Reported measurements

Y2Fe3Si5 (P4/mnc, polycrystal, Sc2Fe3Si5 type) was studied experimentally, and its superconducting temperature equals 2.3 K.
As measured, Ga (bulk) is found to have a superconducting temperature of 1.1 K.
Cd (zero field) was studied experimentally, and its superconducting temperature equals 0.52 K.
NbN (Fm-3m, film, δ, epitaxial (200) film about 20 nm thick on MgO layer) was studied experimentally, and its superconducting temperature equals 16 K.
La76Au24 (amorphous) was studied experimentally, and its superconducting temperature equals 3.5 K.
As measured, Pr2Ba4Cu7O15 (polycrystal, approximate onset; oxygen-deficient (delta unspecified), annealed in argon at 923 K) is found to have a superconducting temperature of 10 K.
As measured, La0.60Y0.40 (P63/mmc, dhcp) is found to have a superconducting temperature of 1.3 K.
As measured, Mo3Os (Pm-3n, A15, order parameter 0.79, quenched from 1950 °C) is found to have a superconducting temperature of 11 K.
Tl2Ba2CuO6 (Tl2201, body-centred tetragonal, maximum Tc of the compound) was studied experimentally, and its superconducting temperature equals 80 K.
Zr3V3O (E9_3) was studied experimentally, and its superconducting temperature equals 7.5 K.
As measured, Mo0.025Ti0.975 is found to have a superconducting temperature of 1.8 K.
Tl0.6Pb0.2Bi0.2Sr1.8Ba0.2Ca2Cu3O9 (Tl-1223, oxygen content 9+delta) was studied experimentally, and its superconducting temperature equals 122 K.
As measured, Ta0.335V0.335Hf0.11Zr0.11Ti0.11 (bcc) is found to have a superconducting temperature of 4 K.
As measured, CeRu3B2 is found to have a superconducting temperature of 0.68 K.
SrTiO3 (doping not stated; varies between samples) was studied experimentally, and its superconducting temperature equals 0.33 K.
As measured, Nb0.25Ti0.7Ta0.05 is found to have a superconducting temperature of 9.8 K.